Reported measurements

## FeNi2S4 (Fd-3m, violarite, calculated from X-ray cell)
Lab-measured results
density: 4.75 g/cm³

## Fe0.936Si0.064 (3.3% Si by weight)
Lab-measured results
density: 7.65 g/cm³